Experimental results

Be2C (Fm-3m, CaF2 type) was studied experimentally, and its unit cell equals a = 4.33 Å. As measured, Ca2GdTaO6 is found to have a unit cell of a = 5.576 Å, b = 5.848 Å, c = 8.084 Å. La2AlO3N (powder, tetragonal) was studied experimentally, and its unit cell equals a = 3.789 Å, c = 12.827 Å. As measured, VO2 (I4/m, VO2 (A_H)) is found to have a unit cell of a = 8.476 Å, c = 3.824 Å. RbMnCl3 (Pm-3m, cubic perovskite, high-pressure phase quenched to ambient conditions) was studied experimentally, and its unit cell equals a = 5.058 Å. La0.5Sr0.5Co0.5Al0.3Fe0.2O2.51 (Pm-3m, ceramic, cubic perovskite, vacuum quenched) was studied experimentally, and its unit cell equals a = 3.858 Å. As measured, Mn2GeO4 (α, olivine type) is found to have a unit cell of b = 10.7 Å. As measured, IrGe1.5Te1.5 (skutterudite, pseudocubic cell) is found to have a unit cell of a = 8.963 Å.